Measurements on MnLa2S4 (monoclinic superstructure) yield a unit cell of a = 16.71 Å, b = 10.94 Å, c = 14.12 Å.
Measurements on La0.7Sr0.3MnO3 (bulk, pseudocubic cell) yield a unit cell of a = 3.88 Å.
By experiment, one obtains for Pb3MgNb2O9 (film, tetragonally distorted perovskite, out-of-plane, strained MOCVD film on SrTiO3 or SrRuO3/SrTiO3) a unit cell of c = 4.06 Å.
By experiment, one obtains for CaPr0.5Ta0.5O3 (monoclinic perovskite) a unit cell of a = 4.06 Å, b = 4.05 Å, c = 4.06 Å.
By experiment, one obtains for CuCr2Se4 (Fd-3m, ceramic, spinel) a unit cell of a = 10.33 Å.
Measurements on Cu2S (chalcocite, orthorhombic) yield a unit cell of a = 11.92 Å, b = 27.33 Å, c = 13.44 Å.
Measurements on HfC (Fm-3m, NaCl type, 953 K) yield a unit cell of a = 4.64 Å.
By experiment, one obtains for Ni0.8Cu0.2Al (Pm-3m, polycrystal, B2 (CsCl type), melt-spun ribbon) a unit cell of a = 2.89 Å.
By experiment, one obtains for K2S2O5 (K0_1, monoclinic) a unit cell of a = 6.95 Å, b = 6.19 Å, c = 7.55 Å.
By experiment, one obtains for Ag5Ga2 (ξ', solid solution based on Ag5Ga2) a unit cell of a = 7.8 Å, c = 2.88 Å.
Measurements on Pd0.9Rh0.1H0.76 (powder, β, fcc metal lattice, deuteride (H is deuterium), H content estimated from pressure-composition curve, 298 K) yield a unit cell of a = 4.05 Å.
By experiment, one obtains for Pb3Te0.5Ga3Ge2.5O14 (trigonal) a unit cell of a = 8.49 Å, c = 5.07 Å.
By experiment, one obtains for K2ReCl6 (Fm-3m, K2PtCl6 type) a unit cell of a = 9.84 Å.
Measurements on CuCdGaTe3 (F-43m, sphalerite) yield a unit cell of a = 6.23 Å.
By experiment, one obtains for Sb2O4 (powder, α) a unit cell of a = 5.44 Å, b = 4.8 Å, c = 11.77 Å.
Measurements on Cu11Sb2 (η (orthorhombic, near A3)) yield a unit cell of a = 9.29 Å, b = 8.18 Å, c = 8.63 Å.
By experiment, one obtains for KTiO2F (Pm-3m, cubic perovskite) a unit cell of a = 3.96 Å.
Measurements on CdCl2 (R-3m, C19) yield a unit cell of a = 3.84 Å, c = 17.49 Å.
By experiment, one obtains for NiAl3 (NiAl3 type) a unit cell of a = 6.61 Å, b = 7.37 Å, c = 4.81 Å.
Measurements on PtSe2 (CdI2 type) yield a unit cell of a = 3.73 Å, c = 5.07 Å.
Measurements on Tl2Mo6Se6 (P63/m, Tl2Mo6Se6 type) yield a unit cell of c = 4.5 Å.
By experiment, one obtains for CuAl2 (θ, tetragonal) a unit cell of a = 6.06 Å, c = 4.87 Å.
Measurements on Na2SnO3 (β) yield a unit cell of a = 5.5 Å, b = 9.53 Å, c = 10.99 Å.
Measurements on Cu1.1Fe1.2S2 (Pn-3m, putoranite) yield a unit cell of a = 5.3 Å.